Values from experiment

## ErAs (Fm-3m, NaCl type)
Experimental results
Néel temperature: 3.5 K

## URu2Si2
Experimental results
Néel temperature: 17.5 K

## Fe3(P2O7)2
Experimental results
Néel temperature: 18 K

## YbRh2Si2 (zero magnetic field)
Experimental results
Néel temperature: 0.065 K

## BaFe2As2 (annealed 30 days at 700 C, coupled structural/magnetic transition)
Experimental results
Néel temperature: 140.2 K

## Sr2CoIrO6 (double perovskite, lower of two magnetic transitions)
Experimental results
Néel temperature: 60 K

## CeRh2Si2
Experimental results
Néel temperature: 36 K

## BaFe2As2 (approximate; spin density wave, simultaneous tetragonal-orthorhombic transition)
Experimental results
Néel temperature: 140 K

## MnSiF6(H2O)6 (R-3)
Experimental results
Néel temperature: 0.1 K

## La0.7Sr0.3FeO3
Experimental results
Néel temperature: 360 K

## Fe2SiS4 (Pnma, olivine)
Experimental results
Néel temperature: 126 K

## NdOFeAs
Experimental results
Néel temperature: 141 K